Measured properties

According to lab measurements, Li (standard sublimation enthalpy at 298 K, 298 K) has a cohesive energy of 161.5 kJ/mol.
In the laboratory, Tl (sublimation enthalpy to atoms) shows a cohesive energy of 182.2 kJ/mol.
In the laboratory, La (standard enthalpy of atomization, 298 K) shows a cohesive energy of 423 kJ/mol.
In the laboratory, Dy (standard enthalpy of atomisation) shows a cohesive energy of 290.4 kJ/mol.
According to lab measurements, Na3PO4 (298 K) has a cohesive energy of 3550.7 kJ/mol.
In the laboratory, Nd (standard enthalpy of atomisation) shows a cohesive energy of 327.6 kJ/mol.
According to lab measurements, Ce (0 K) has a cohesive energy of 423.4 kJ/mol.
In the laboratory, U (heat of atomization at 298 K, 298 K) shows a cohesive energy of 525 kJ/mol.
In the laboratory, Y (hexagonal close-packed, sublimation enthalpy, 298 K) shows a cohesive energy of 424 kJ/mol.
According to lab measurements, Tc (enthalpy of formation of monatomic gas at 298 K, 298 K) has a cohesive energy of 657 kJ/mol.
According to lab measurements, Cd (enthalpy of atomization at room temperature, 298 K) has a cohesive energy of 112 kJ/mol.
In the laboratory, Pd (Fm-3m, fcc, standard enthalpy of atomization, 298 K) shows a cohesive energy of 377 kJ/mol.
In the laboratory, Hg (rhombohedral) shows a cohesive energy of 66.99 kJ/mol.
In the laboratory, Pd (heat of atomization at 298 K, 298 K) shows a cohesive energy of 381 kJ/mol.
In the laboratory, Sm (enthalpy of atomisation at 298 K, 298 K) shows a cohesive energy of 206.7 kJ/mol.
According to lab measurements, K (standard enthalpy of sublimation) has a cohesive energy of 91.5 kJ/mol.